Values from experiment

LuB4 (tetragonal, theoretical density from lattice) by measurement -> density 7.37 g/cm³
Ti (polycrystal, commercially pure, annealed) by measurement -> density 4.54 g/cm³
Cu3Al4(PO4)2(OH)12(H2O)2 (sieleckiite, triclinic) by measurement -> density 3.02 g/cm³
TiO2 (amorphous, film, reactive ion plated, 499 nm thick, 150 C substrate) by measurement -> density 3.8 g/cm³
Pb3(UO2)6H2(PO4)4O4(H2O)12 (Cmcm, dewindtite, measured specific gravity) by measurement -> density 5.03 g/cm³
BeAlSiO4(OH) (euclasite) by measurement -> density 3.1 g/cm³
Tl2Ba2CaCu2O8 (I4/mmm) by measurement -> density 7.46 g/cm³
Na2CrO4 (orthorhombic, 298 K) by measurement -> density 2.723 g/cm³
Cu (oxygen-free high-conductivity copper) by measurement -> density 8.93 g/cm³
Mg3BeAl8O16 (taaffeite, natural gemstone 2) by measurement -> density 3.6 g/cm³
CoCO3 by measurement -> density 4.24 g/cm³
SrCeO3 (monoclinic perovskite, theoretical density) by measurement -> density 5.765 g/cm³
Sn (given as specific gravity) by measurement -> density 7.3 g/cm³
NaBr (Fm-3m, rock salt, X-ray density, 295 K) by measurement -> density 3.205 g/cm³
Co13Ga2Ge6 (P63/mmc, η) by measurement -> density 8.2 g/cm³
C (α-graphite, ideal crystal) by measurement -> density 2.266 g/cm³
NbCl5 by measurement -> density 2.77 g/cm³
Pb2Te3O8 (orthorhombic) by measurement -> density 7.03 g/cm³
Mn2O3 by measurement -> density 5 g/cm³
Hg3Cl2O2 (black, monoclinic) by measurement -> density 8.53 g/cm³
B (black) by measurement -> density 2.34 g/cm³
SiO2 (α-quartz, 373 K) by measurement -> density 2.641 g/cm³
UO3 (β) by measurement -> density 8.3 g/cm³
LiK2P3O9(H2O) (P21/c) by measurement -> density 2.4 g/cm³
V (bcc) by measurement -> density 6.1 g/cm³
Tl2SnS3 (monoclinic, calculated from lattice parameters) by measurement -> density 6.3 g/cm³
Ag3In5Se9 by measurement -> density 5.668 g/cm³
Cd (298 K) by measurement -> density 8.56 g/cm³
Mg0.8Fe0.2SiO3 (orthopyroxene (bronzite)) by measurement -> density 3.36 g/cm³
Ca2Al2Si3O10(OH)2 (polycrystal, prehnite) by measurement -> density 2.87 g/cm³
Eu2O3 (cubic) by measurement -> density 7.34 g/cm³
Cu (annealed, 286 K) by measurement -> density 8.936 g/cm³